Task: give the experimental result for CaIrO3 (post-perovskite, 293 K).
Answer: unit cell a = 3.136 Å, b = 9.883 Å, c = 7.299 Å

Task: give the experimental result for CuInS2.
Answer: unit cell a = 5.523 Å, c = 11.12 Å